YbB₆ possesses a band gap of around 0.3 eV. Cr₃B₂ is metallic, so its band gap is 0 eV. (K₃I)SmB₁₂(GaS₄)₃ is a semiconductor with a band gap of 2.35 eV. Nb₃B₄ has a band gap of 0 eV. It is a metal.